## KFe(SO4)2 (yavapaiite, for Fe)
Measured results
quadrupole splitting: 0.3 mm/s

## SnWO4 (beta, for Sn, 77 K)
Measured results
quadrupole splitting: 1.4 mm/s

## OsF6 (189Os 69.6 keV transition, given as e2qQ/4 of the 3/2 ground state, for Os)
Measured results
quadrupole splitting: 1.4 mm/s

## Fe0.887Al0.113OOH (Pnma, powder, goethite, maximum-probability value of distribution, paramagnetic state; sample has ca. 2% hematite, for Fe, 400 K)
Measured results
quadrupole splitting: 0.46 mm/s

## AlFeF5(H2O)2 (for Fe, 195 K)
Measured results
quadrupole splitting: 2.9 mm/s

## FeS2 (Pa-3, pyrite, for Fe, 298 K)
Measured results
quadrupole splitting: 0.59 mm/s

## Fe2F5(H2O)2 (Fe(III) site, FeF6, for Fe, 295 K)
Measured results
quadrupole splitting: 0.65 mm/s

## FeOOH (β, second of two doublets, for Fe, 300 K)
Measured results
quadrupole splitting: 0.88 mm/s

## CaZrTi0.4Nb0.8Fe0.8O7 (polycrystal, zirconolite, octahedral Fe site, for Fe, 298 K)
Measured results
quadrupole splitting: 0.74 mm/s

## K2Ru(NO)Cl5 (for Ru)
Measured results
quadrupole splitting: 0.11 mm/s

## Te (for Te, 77.9 K)
Measured results
quadrupole splitting: 7.4 mm/s

## Li5Sn2 (6c site, for Sn, 298 K)
Measured results
quadrupole splitting: 0.69 mm/s

## Fe4(Fe(CN)6)3 (Turnbull's blue, high-spin Fe3+ site, for Fe, 77 K)
Measured results
quadrupole splitting: 0.51 mm/s

## (Y0.84Sr0.16)Sr2Cu2.77Fe0.01(SO4)0.22O6.12 (Pmmm, polycrystal, species C, quasi-octahedral Cu(2) site, for Fe, 298 K)
Measured results
quadrupole splitting: 0.44 mm/s

## FeS2 (pyrite, natural mineral in waste coal, 0-1 mm fraction, for Fe)
Measured results
quadrupole splitting: 0.6 mm/s

## Al2Si2O5(OH)4 (kaolinite, dilute Fe3+ impurity, typical value, for Fe, 298 K)
Measured results
quadrupole splitting: 0.52 mm/s

## ZnS (P63mc, wurtzite, Fe2+ impurity in ZnS, for Fe, 300 K)
Measured results
quadrupole splitting: 0.8 mm/s

## CaLaBa(Cu0.93Fe0.07)3O7 (P4/mmm, polycrystal, tetragonal, species G, fresh sample, for Fe, 298 K)
Measured results
quadrupole splitting: 0.57 mm/s

## Li3.74Ti2.83Fe0.13O7 (Pnma, ramsdellite, octahedral Fe(II), 16% subspectrum; electrochemically lithiated, for Fe)
Measured results
quadrupole splitting: 1.2 mm/s

## Gd5Ge2Si1.54Sn0.46 (P21/c, monoclinic Gd5Si2Ge2 type, site B, 22% area, for Sn, 298 K)
Measured results
quadrupole splitting: 0.74 mm/s

## CsFeF3 (second of two Fe sites, for Fe, 298 K)
Measured results
quadrupole splitting: 0.47 mm/s

## RbFeF3 (powder, site I, stress-free, for Fe, 42 K)
Measured results
quadrupole splitting: 2.8 mm/s

## Fe1.5Cr1.5O4 (Fd-3m, spinel, octahedral Fe3+, for Fe, 298 K)
Measured results
quadrupole splitting: 0.44 mm/s

## CsSn2Cl4Br (for Sn, 80 K)
Measured results
quadrupole splitting: 1.1 mm/s

## FeS2 (Pa-3, pyrite, pyrite grains in coal fraction, for Fe, 298 K)
Measured results
quadrupole splitting: 0.63 mm/s

## EuCrO3 (for Eu, 295.5 K)
Measured results
quadrupole splitting: 5.9 mm/s

## (Y0.85Ca0.15)(SrBa)Cu2.49Fe0.01(BO3)0.50O5.50 (P4/mmm, polycrystal, species F, fivefold pyramidal Cu(2) site, for Fe, 298 K)
Measured results
quadrupole splitting: 0.67 mm/s

## Mn1.8Fe0.2Sb (from magnetically split spectrum, depends on spin direction, for Fe, 300 K)
Measured results
quadrupole splitting: 0.07 mm/s

## Fe1.11Ti0.89O3.31 (film, octahedral Fe3+ site, epitaxial film, paramagnetic, for Fe, 298 K)
Measured results
quadrupole splitting: 0.6 mm/s

## SnF2 (for Sn, 85 K)
Measured results
quadrupole splitting: 1.6 mm/s

## GdFe3 (R-3m, PuNi3 type, c site, for Fe, 4.2 K)
Measured results
quadrupole splitting: 0.48 mm/s

## FeNb0.4W0.6O4 (intermediate-valence Fe doublet, for Fe, 300 K)
Measured results
quadrupole splitting: 1.5 mm/s